Values from experiment

composition, source, magnetic order
"Er (conical, helical basal plane component)", lab-measured, ferromagnetic